Values from experiment

As measured, Nb2O5 (orthorhombic) is found to have a unit cell of a = 6.168 Å, b = 29.312 Å, c = 3.936 Å.